Laboratory data

In the laboratory, SiO2 (quartz, isothermal) shows a bulk modulus of 37.12 GPa.
In the laboratory, NaCl (800 K) shows a bulk modulus of 15.739 GPa.